- BN (pyrolytic): density (experimental) 2.3 g/cm³
- Al6(SeO3)3(SiO3(OH))(OH)9(H2O)10 (petermegawite): density (experimental) 2.27 g/cm³